Laboratory data

In the laboratory, Ti (hexagonal, 293 K) shows a heat capacity of 24.9 J/(mol K). In the laboratory, Ta (273 K) shows a heat capacity of 25.2 J/(mol K).